Experimental results

Task: give the experimental result for Sn (alpha).
Answer: gap (negative if inverted) -0.413 eV

Q: What gap (negative if inverted) has been measured for HgTe (77 K)?
A: -0.3 eV.

Q: What gap (negative if inverted) has been measured for HgTe (F-43m, zincblende, semimetal, cryogenic temperature)?
A: -0.304 eV.

Q: What gap (negative if inverted) has been measured for HgS (black form)?
A: -0.3 eV.

Task: give the experimental result for HgTe (approximate, inverted gap).
Answer: gap (negative if inverted) -0.3 eV

Task: give the experimental result for HgSe (F-43m, zinc blende, 80 K).
Answer: gap (negative if inverted) -0.2 eV

Q: What gap (negative if inverted) has been measured for HgTe (F-43m, zincblende, semimetal, 298 K)?
A: -0.141 eV.

Q: What gap (negative if inverted) has been measured for Sn (Fd-3m, α (diamond cubic))?
A: -0.41 eV.

Q: What gap (negative if inverted) has been measured for HgTe (F-43m, zincblende, at Gamma, 298 K)?
A: -0.15 eV.

Q: What gap (negative if inverted) has been measured for HgSe (F-43m, sphalerite, 298 K)?
A: -0.1 eV.

Task: give the experimental result for Cd3As2 (tetragonal).
Answer: gap (negative if inverted) -0.19 eV

Q: What gap (negative if inverted) has been measured for HgS (F-43m, metacinnabar (β))?
A: -0.15 eV.

Q: What gap (negative if inverted) has been measured for Sn (Fd-3m, α (grey tin, diamond structure), 1.5 to 85 K)?
A: -0.413 eV.